Reported measurements

| compound | melting point [°C], experimental |
|---|---|
| WOBr4 | 321 |
| Ag (99.99% pure) | 960 |
| CeS2 | 1677 |
| PrSn3 (Pm-3m, Cu3Au (L1_2) type) | 1160 |
| GaP (F-43m, zinc blende, congruent, under dissociation vapour pressure of about 35 atm) | 1467 |
| NH4SCN (approximate) | 149 |
| SrGa2S4 (orthorhombic) | 1200 |
| CuTe (vulcanite, incongruent) | 367 |
| SrBi2B2O7 (incongruent) | 755 |
| SnBr4 | 31 |
| Tl3CrF6 | 785 |
| H3PO3 | 72 |
| KICl4 (P21/c, monoclinic, H0_10, in sealed tube) | 115 |
| Mn4B (incongruent) | 1285 |
| SeF6 (under 1500 mm Hg pressure) | -34.6 |
| Nb2N (approximate) | 2316 |